Experimental results

According to lab measurements, Ag2O (Pn-3m, cuprite) has a unit cell of a = 4.69 Å. In the laboratory, CuMnO2 (crednerite) shows a unit cell of a = 5.53 Å, b = 2.884 Å, c = 5.898 Å. In the laboratory, GeO2 (tetragonal) shows a unit cell of a = 4.4 Å, c = 2.9 Å. According to lab measurements, ZrW2 (Fd-3m, MgCu2 type) has a unit cell of a = 7.6 Å.